What is the band gap of uranium antimonide? It has none, as it is a metal.

U2Co3Si5 is a metallic conductor, and has no band gap.